Laboratory data

Experiments find that Cu (for Cu-Cu) has a bond length of 2.551 Å.

Experiments find that NaNH4SO4(H2O)2 (P212121, lecontite, phase I, S-O(1), for S-O, 298 K) has a bond length of 1.483 Å.

Experiments find that SiC (F-43m, zincblende, for Si-C, 298 K) has a bond length of 1.88 Å.

Experiments find that UOs2 (Fd-3m, MgCu2 type (C15), for U-U, 297 K) has a bond length of 3.2531 Å.

Experiment gives Li2S (Fm-3m, anti-fluorite, for Li-S) a bond length of 2.47 Å.

Experiments find that Li2RhF6 (for Rh-F) has a bond length of 1.903 Å.

Experiments find that Mg (cph, for Mg-Mg) has a bond length of 3.21 Å.

Experiments find that La2Cu0.5Mn1.5O6 (Pnma, powder, orthorhombic perovskite, Mn(Cu)-O2 shorter, mixed Mn/Cu site, for Mn-O, 298 K) has a bond length of 1.9669 Å.